Table 6. Band-gap energy of some solids
Material	Eg (eV)
EuSe	1.8
BaHgGeSe₄	2.49
CuInSnSe₄	0.71
SnSe₂	1.0